Experiment gives CeS1.393 (I-43d, Th3P4 type) a Curie-Weiss temperature of -170 K. Experiments find that GdCoO3 (powder, fit 370-500 K, 370 to 500 K) has a Curie-Weiss temperature of -70 K. Experiments find that DyPtSn (Fe2P type) has a Curie-Weiss temperature of -4 K. Experiment gives TiBe1.95Cu0.05 (fit between 35 and 120 K) a Curie-Weiss temperature of -5.5 K. Experiments find that Bi0.5Ca0.5MnO3 (orthorhombic, fitted between magnetic ordering and charge-ordering temperatures, not high-temperature paramagnetic range) has a Curie-Weiss temperature of 5 K. Experiment gives K2ReCl6 a Curie-Weiss temperature of -55 K. Experiment gives NaMnF3 (Pnma, distorted perovskite, from high-temperature susceptibility) a Curie-Weiss temperature of -117 K. Experiment gives EuOs4As12 (Im-3, filled skutterudite) a Curie-Weiss temperature of 9.7 K.